Experimental results

PuGa3 (hexagonal, for Pu-Ga) was studied experimentally, and its bond length equals 2.89 Å.

As measured, NaK2MnF6 (four short bonds of elongated octahedron, for Mn-F) is found to have a bond length of 1.86 Å.